Values from experiment

[measured] CaH2 (orthorhombic, 298 K): formation enthalpy = -174.5 kJ/mol